Measurements on UAsTe yield a Curie temperature of 62 K.
Measurements on La0.9Ca0.1MnO3 (approximate) yield a Curie temperature of 152 K.
Measurements on TmTiO3 (perovskite) yield a Curie temperature of 68 K.
Measurements on Ti0.98Fe0.02O2 (film, dilute doped film, impurity phases not excluded) yield a Curie temperature of 300 K.